Experimental results

Experiments find that Pb0.8La0.2TiO3 (perovskite, nominal composition, 20% La) has a ferroelectric Curie temperature of 140 °C.

Experiments find that BaTiO3 (powder, doped with 0.1 mol% Cd2+) has a ferroelectric Curie temperature of 105 °C.

Experiment gives BaBi2Nb2O9 (ceramic) a ferroelectric Curie temperature of 340 °C.

Experiment gives Ba2NaNb5O15 (tungsten bronze) a ferroelectric Curie temperature of 575 °C.

Experiments find that (Ba0.92Ca0.08)(Ti0.95Zr0.05)O3 has a ferroelectric Curie temperature of 110 °C.

Experiments find that LiTaO3 (near-stoichiometric, Li/(Li+Ta) = 0.498, double-crucible Czochralski) has a ferroelectric Curie temperature of 685 °C.

Experiments find that Ba0.85Ca0.15Ti0.9Hf0.1O3 (ceramic, R-O-T phase boundary) has a ferroelectric Curie temperature of 83 °C.

Experiment gives LiH3(SeO3)2 (extrapolated to zero pressure from high-pressure data; melts before reaching it) a ferroelectric Curie temperature of 147 °C.